K3NiF6 (for Ni, 300 K) was studied experimentally, and its effective paramagnetic moment equals 2.57 μB.